As measured, SO2 is found to have a heat of fusion of 7.4 kJ/mol.
As measured, NaI (cubic) is found to have a heat of fusion of 22 kJ/mol.
H3PO3 was studied experimentally, and its heat of fusion equals 13 kJ/mol.
Pr was studied experimentally, and its heat of fusion equals 6.9 kJ/mol.
Mo was studied experimentally, and its heat of fusion equals 38 kJ/mol.
As measured, Cu is found to have a heat of fusion of 13 kJ/mol.
As measured, Sb is found to have a heat of fusion of 20 kJ/mol.
B2Cl4 (Pbca) was studied experimentally, and its heat of fusion equals 11 kJ/mol.
WOF4 was studied experimentally, and its heat of fusion equals 5.9 kJ/mol.
As measured, Na (Im-3m, bcc (A2)) is found to have a heat of fusion of 2.6 kJ/mol.
As measured, RbF is found to have a heat of fusion of 26 kJ/mol.
As measured, KMgCl3 is found to have a heat of fusion of 33 kJ/mol.